Measured properties

By experiment, one obtains for ZnO (hexagonal 6mm) a piezoelectric coefficient e15 of -0.48 C/m².

Measurements on CdS (hexagonal) yield a piezoelectric coefficient e15 of -0.21 C/m².

Measurements on LiGaO2 (orthorhombic) yield a piezoelectric coefficient e15 of -0.28 C/m².

By experiment, one obtains for SiC (α, hexagonal) a piezoelectric coefficient e15 of 0.08 C/m².

Measurements on Pb(Zr0.52Ti0.48)O3 (ceramic, poled, 298 K) yield a piezoelectric coefficient e15 of 10.2 C/m².

By experiment, one obtains for ZnO (P63mc, wurtzite) a piezoelectric coefficient e15 of -0.36 C/m².

By experiment, one obtains for K0.47Na0.53NbO3 (poled along pseudocubic [001]) a piezoelectric coefficient e15 of 4.6 C/m².

By experiment, one obtains for Pb(Zr0.54Ti0.46)O3 (ceramic, poled, derived from measured d and compliances, 298 K) a piezoelectric coefficient e15 of 9.78 C/m².

Measurements on ZnO (P63mc, wurtzite) yield a piezoelectric coefficient e15 of -0.37 C/m².

Measurements on Bi0.475Na0.4425K0.025Li0.0075Ba0.05TiO3 (ceramic, poled) yield a piezoelectric coefficient e15 of 5.9 C/m².